Experiment gives Au2Mn (polycrystal) a Curie-Weiss temperature of 383 K.
Experiment gives EuZn2As2 (polycrystal) a Curie-Weiss temperature of 21.2 K.
Experiments find that Er5Si4 (orthorhombic) has a Curie-Weiss temperature of 20 K.
Experiment gives DyNiSi (Pnma, TiNiSi type) a Curie-Weiss temperature of 0 K.
Experiment gives Nd (P63/mmc, polycrystal, dhcp (ABAC), fit with temperature-independent term) a Curie-Weiss temperature of 4.3 K.
Experiments find that XeMnF6 has a Curie-Weiss temperature of 0 K.
Experiments find that Np3Se5 has a Curie-Weiss temperature of -28 K.
Experiment gives FeTe2 a Curie-Weiss temperature of -320 K.
Experiment gives Er (fit over 100-300 K) a Curie-Weiss temperature of 40 K.
Experiments find that UOS (P4/nmm, PbFCl type, Curie-Weiss fit below 450 K transition) has a Curie-Weiss temperature of -51 K.
Experiments find that GdB6 has a Curie-Weiss temperature of -50 K.
Experiments find that Co (Fm-3m, β (fcc, A1), approximate value) has a Curie-Weiss temperature of 1415 K.
Experiments find that EuNbO3 (perovskite) has a Curie-Weiss temperature of 3.9 K.
Experiments find that LaCoO3 has a Curie-Weiss temperature of -310 K.
Experiment gives FeO (Curie-Weiss fit, 970-1500 K) a Curie-Weiss temperature of -10 K.
Experiments find that CrSb (P63/mmc, NiAs type, corrected for Sb diamagnetism) has a Curie-Weiss temperature of -200 K.